Laboratory data

Experiment gives Ca3SiO5 (R3m, hatrurite, X-ray density) a density of 3.02 g/cm³.
Experiments find that KAl3Si3O10(OH)2 (muscovite, natural crystal, 298 K) has a density of 2.79 g/cm³.
Experiments find that Cu2Se (303 K) has a density of 6.75 g/cm³.
Experiments find that H2 (solid, solid molecular hydrogen, low temperature) has a density of 0.089 g/cm³.
Experiments find that Ag5SbS4 (stephanite) has a density of 6.25 g/cm³.
Experiment gives NpF6 (298 K) a density of 5.026 g/cm³.
Experiments find that Al(OH)3 (gibbsite, triclinic) has a density of 2.42 g/cm³.
Experiment gives Mg (given as specific gravity) a density of 1.7 g/cm³.
Experiment gives KZnF3 (Pm-3m, cubic perovskite, 295 K) a density of 4.024 g/cm³.
Experiment gives NaBrO3 (powder, cubic, 301 K) a density of 3.321 g/cm³.
Experiments find that Mn3Al2(SiO4)3 (spessartite garnet, mineral specific gravity) has a density of 4.18 g/cm³.
Experiments find that Na2Ca(SO4)2 (glauberite, mineral, from specific gravity) has a density of 2.77 g/cm³.
Experiments find that FeS has a density of 4.82 g/cm³.
Experiment gives Bi (native mineral) a density of 9.8 g/cm³.
Experiments find that Mn3O4 (tetragonal) has a density of 4.82 g/cm³.
Experiment gives PbBiCu6O4(SeO3)4(OH)(H2O) (favreauite, tetragonal, calculated from X-ray cell, 100 K) a density of 4.851 g/cm³.
Experiments find that AlB10 has a density of 2.54 g/cm³.
Experiment gives GeO2 (hexagonal quartz-like) a density of 4.28 g/cm³.
Experiments find that Ga9S8Cl11 (P2/m, monoclinic) has a density of 2.52 g/cm³.
Experiments find that ScMnO3 (P63cm, hexagonal, LuMnO3 type) has a density of 4.48 g/cm³.
Experiment gives KBH4 (Fm-3m, face-centred cubic) a density of 1.17 g/cm³.
Experiments find that MgS (Fm-3m, NaCl type) has a density of 2.68 g/cm³.
Experiment gives ScB12 (tetragonal) a density of 2.89 g/cm³.
Experiment gives SiO2 (amorphous, film, dry thermal oxide, 325 nm thick) a density of 2.25 g/cm³.
Experiments find that Ca(Fe0.5Nb0.5)O3 (perovskite-type) has a density of 4.594 g/cm³.
Experiment gives InAsO4(H2O)2 (yanomamite) a density of 3.92 g/cm³.
Experiment gives C (diamond, natural) a density of 3.5 g/cm³.
Experiments find that RbCN has a density of 2.32 g/cm³.
Experiment gives AgCl (Fm-3m, chlorargyrite) a density of 5.6 g/cm³.
Experiment gives ZnS (polycrystal, CVD, standard grade) a density of 4.08 g/cm³.
Experiment gives CuTe (vulcanite, calculated from unit cell) a density of 7.1 g/cm³.
Experiment gives Ca4P2O9 (ceramic, described as dense) a density of 3.1 g/cm³.